Experimental results

Researchers measured MnSO4 (β, Pbnm setting, 703 K) and found that its unit cell is a = 4.82 Å, b = 8.77 Å, c = 7.07 Å. When Sr2B11O16(OH)5(H2O) (veatchite) is measured, the unit cell is a = 20.81 Å, b = 11.74 Å, c = 6.64 Å. Researchers measured La0.5Ca0.5Mn0.4Fe0.6O3 (powder, orthorhombic perovskite) and found that its unit cell is a = 5.45 Å, b = 7.69 Å, c = 5.44 Å. When UPt3 (P63/mmc, MgCd3 type) is measured, the unit cell is a = 5.76 Å. Researchers measured Zr2Fe0.83Ni0.17 (powder, body-centred tetragonal, Zr2Fe type) and found that its unit cell is a = 6.54 Å, c = 5.57 Å. Researchers measured Ba0.5OsO3 (body-centered cubic) and found that its unit cell is a = 9.33 Å. Researchers measured Ba3(PO4)2 (R-3m) and found that its unit cell is a = 5.6 Å, c = 21 Å. Researchers measured ZrV2O7 (Pa-3, ceramic, cubic, 573 K) and found that its unit cell is a = 8.81 Å. Researchers measured RhCr3 (Pm-3n, A15, annealed at 1020 C for 450 h) and found that its unit cell is a = 4.67 Å. Researchers measured BaWO4 (tetragonal) and found that its unit cell is a = 5.64 Å, c = 12.69 Å. Researchers measured ZnZr (simple cubic) and found that its unit cell is a = 3.34 Å. When Mg3(BN2)N (hexagonal) is measured, the unit cell is a = 3.54 Å, c = 16.03 Å. When VH (β, body-centred tetragonal) is measured, the unit cell is a = 3 Å, c = 3.34 Å. When Be2AsO4(OH)(H2O)4 (bearsite) is measured, the unit cell is a = 7.24 Å, b = 12.69 Å, c = 8.65 Å. When RbOs2O6 (Fd-3m, β-pyrochlore) is measured, the unit cell is a = 10.11 Å. When Cd0.8In0.2V0.2Cr1.8S4 (Fd-3m, spinel) is measured, the unit cell is a = 10.28 Å. Researchers measured Al2Mg0.5Gd0.5 (P63/mmc) and found that its unit cell is a = 5.52 Å. When CuB2O4 (I-42d, tetragonal) is measured, the unit cell is a = 11.51 Å, c = 5.64 Å. Researchers measured FePSe (arsenopyrite type, 298 K) and found that its unit cell is a = 5.76 Å. Researchers measured Pb4.32Sb3.68S8.68Cl2.32 (orthorhombic) and found that its unit cell is a = 15.04 Å, b = 15.51 Å, c = 4.09 Å. Researchers measured BaSn2S4 (tetragonal) and found that its unit cell is a = 5.5 Å, c = 8.13 Å. Researchers measured V (bcc, 298 K) and found that its unit cell is a = 3.03 Å. When Sr14AlSb11 (tetragonal, 298 K) is measured, the unit cell is a = 17.54 Å, c = 23.33 Å. Researchers measured Pb2V2O7 (chervetite) and found that its unit cell is a = 13.47 Å. Researchers measured Fe7S8 (pyrrhotite, monoclinic, smaller monoclinic cell, C2/c) and found that its unit cell is a = 11.9 Å, b = 6.87 Å, c = 12.82 Å. Researchers measured Mg1.86Fe0.14SiS4 (olivine) and found that its unit cell is a = 12.68 Å, b = 7.41 Å, c = 5.91 Å. Researchers measured Al0.0024Zn0.9976 (α, hexagonal) and found that its unit cell is a = 2.66 Å, c = 4.94 Å. Researchers measured CeSc2.910Lu0.090(BO3)4 (composition refined in R32; space group listed as P321) and found that its unit cell is a = 9.81 Å, c = 7.98 Å. Researchers measured Ca2Al(OH)7 (double-layer, similar to C6, c is the layer spacing) and found that its unit cell is c = 5.66 Å. Researchers measured SnO2 (P42/mnm, polycrystal, tetragonal, minority phase in sintered SnTe pellet) and found that its unit cell is a = 4.76 Å, c = 3.2 Å. Researchers measured DyVO4 (I41/amd, zircon) and found that its unit cell is a = 7.14 Å, c = 6.31 Å. When Ir (cubic) is measured, the unit cell is a = 3.84 Å.